OsP4 (Eg = 0.4 eV) is a narrow-gap material.

The gap of OsSi is approximately 0.34 eV.

TiOsP is a metallic conductor, and has no gap.

Os4Al13 has a gap of 0 eV. It is a metal.